YVO3 was studied experimentally, and its Néel temperature equals 110 K.
As measured, AuMn is found to have a Néel temperature of 500 K.